Laboratory data

formula & method & superconducting temperature [K] \\
\hline
YBa2Cu3O7 (nominal composition, not exactly stoichiometric) & experiment & 92 \\
LiMo6Se8 (Chevrel) & experiment & 3.9 \\
Tl2Ba2Ca2Cu3O10 (ceramic, 2223, tetragonal, diamagnetic onset; annealed 250 h at 750 C in sealed evacuated quartz; nominal Tl1.7Ba2Ca2.3Cu3Oz) & experiment & 130 \\
GeTe (film, degenerate p-type, approximate, depends on hole concentration) & experiment & 0.4 \\
Tl0.4LaSrCu1.6O5 (P4/mmm, ceramic, TlBa2CuO5 type, onset, nominal composition, minor second phase) & experiment & 38 \\
NbSe2 (2H, approximate, ambient pressure) & experiment & 7.2 \\
LiBi & experiment & 2.5 \\
PtBi2 (β) & experiment & 0.15 \\
Bi2Sr2Ca2Cu3O10 (Bi2223, approximate value) & experiment & 107 \\
Nb55Ir45 (amorphous) & experiment & 4.6 \\
YBa2Cu3O6.5 & experiment & 50 \\
Bi2Sr2Ca2Cu3O10 (approximate) & experiment & 110 \\